When Pd3(PS4)2 (P-3m1, approximate value) is measured, the optical gap is 2.2 eV.
Researchers measured SnO2 (film, 5.3e+20 carriers per cm³, ALD film grown with H2O2, n-type, Burstein-Moss shifted) and found that its optical gap is 3.66 eV.
When GaN (polycrystal, optical absorption) is measured, the optical gap is 3.4 eV.
Researchers measured ZnRh2O4 (absorption onset, p-type) and found that its optical gap is 2.1 eV.
When AlN (film, direct, sputtered at 40% nitrogen, Tauc plot, 298 K) is measured, the optical gap is 5.67 eV.
Researchers measured Zn0.96Al0.04O (film, 4 at.% Al doped, Burstein-Moss shifted, thermal ALD at 200 °C, Tauc plot) and found that its optical gap is 3.67 eV.
Researchers measured CdS (film, direct, as deposited, chemical bath pH 9, optical transmission) and found that its optical gap is 2.5 eV.
Researchers measured SnTe (Fm-3m, NaCl type) and found that its optical gap is 0.26 eV.
Researchers measured InSb (0 K) and found that its optical gap is 0.25 eV.
When C (amorphous, film, diamond-like carbon, laser-ablated from graphite, 308 nm, 1.25e8 W/cm2) is measured, the optical gap is 1.27 eV.
When V2O5 (direct forbidden transition, along c) is measured, the optical gap is 2.34 eV.
When In2O3 (film, Mo-doped, reactively evaporated film) is measured, the optical gap is 3.2 eV.
Researchers measured Li0.02Ni0.98O (Fm-3m, film, rock-salt, 2% Li-doped NiO, sprayed, least annealed) and found that its optical gap is 2.89 eV.
When ZnO (P63mc, film, wurtzite, sol-gel, solution 2, preheated 300 C, annealed 500 C, optical transmittance) is measured, the optical gap is 3.28 eV.
When Cu2O (film, direct, as-deposited, Tauc plot) is measured, the optical gap is 2.05 eV.
Researchers measured InN (P63mc, film, wurtzite, sputtered on sapphire, degenerate n-type 10^20-10^21 cm-3, Burstein-Moss shifted) and found that its optical gap is 1.75 eV.